Laboratory data

[measured] Ti2AlN (211 MAX phase, lattice part, 298 K): thermal conductivity = 31 W/(m K)
[measured] BaF2 (303 K): thermal conductivity = 11.3 W/(m K)